Experimental results

Experiments find that MoS2 (determined at T about half the Debye temperature, calorimetric) has a Debye temperature of 290 K.
Experiment gives GaP (150 K) a Debye temperature of 493 K.
Experiments find that Ru (hexagonal, approximate) has a Debye temperature of 600 K.
Experiments find that Ni (from Mössbauer recoilless fraction) has a Debye temperature of 413 K.
Experiment gives Ta (moderate-temperature value) a Debye temperature of 225 K.
Experiment gives Sb2Te3 a Debye temperature of 200 K.
Experiments find that KBr (fit at T near theta/2, calorimetric) has a Debye temperature of 180 K.
Experiment gives Cu (from low-temperature heat capacity, calorimetric) a Debye temperature of 348 K.
Experiment gives SrPd2Sb2 (P4/nmm, polycrystal, CaBe2Ge2 type, 1.4 K superconducting phase (LSP), calorimetric) a Debye temperature of 108 K.
Experiments find that La0.85Y0.15 (P63/mmc, dhcp) has a Debye temperature of 162 K.
Experiment gives Mo (at T about half the Debye temperature, calorimetric) a Debye temperature of 375 K.
Experiment gives As (low-temperature limit, calorimetric) a Debye temperature of 282 K.
Experiments find that Sn (white) has a Debye temperature of 178 K.
Experiments find that Ge (Fd-3m, diamond, calorimetric, 200 K) has a Debye temperature of 370 K.
Experiments find that ZnS (low-temperature limit, from T^3 law, calorimetric) has a Debye temperature of 315 K.
Experiment gives Pb (Fm-3m, α, A1) a Debye temperature of 96 K.